Values from experiment

composition & method & heat capacity [J/(mol K)] \\
\hline
In (298 K) & experiment & 28 \\
NbC0.98 (Fm-3m, B1, disordered carbon vacancies, 300 K) & experiment & 37 \\
TiBr4 (298 K) & experiment & 132 \\
Cu (electrolytic copper) & experiment & 25 \\